Experimental results

By experiment, one obtains for MgB2 (AlB2 type) a superconducting temperature of 39 K.
Measurements on Zr3Pb (Pm-3n, A15, highest reported, composition may deviate from 3:1) yield a superconducting temperature of 0.76 K.